[measured] Fe5Mn5C4 (Mn5C2 type): monoclinic angle β = 97.71 °
[measured] S4N4(AsF6)2SO2: monoclinic angle β = 100.05 °
[measured] Y2Ni15B6 (298 K): monoclinic angle β = 94.37 °
[measured] NbSe3 (monoclinic, high-pressure form, prepared at 2 GPa and 700 C): monoclinic angle β = 109.5 °
[measured] MnF3: monoclinic angle β = 92.7 °
[measured] Pb2TeO5 (monoclinic): monoclinic angle β = 123.77 °
[measured] SrAl2O4 (monoclinic, 300 K): monoclinic angle β = 93.42 °
[measured] FeAsS (arsenopyrite, B-centred monoclinic cell, Z = 8, pseudo-orthorhombic): monoclinic angle β = 90 °
[measured] SO3 (polymeric (SO3)n): monoclinic angle β = 109.15 °
[measured] Nb2O5 (β): monoclinic angle β = 118.25 °
[measured] (Ca0.99Eu0.01)4Si2O7F2 (powder, monoclinic): monoclinic angle β = 109.6 °
[measured] Al13Co4 (τ4, monoclinic, approximate): monoclinic angle β = 108 °
[measured] Y0.95Tb0.05NbO4 (powder, M monoclinic (fergusonite)): monoclinic angle β = 138.44 °
[measured] AlWO4: monoclinic angle β = 92.29 °
[measured] PbMn8O16 (coronadite, natural sample): monoclinic angle β = 90.39 °
[measured] ZnH2P2O7: monoclinic angle β = 106.2 °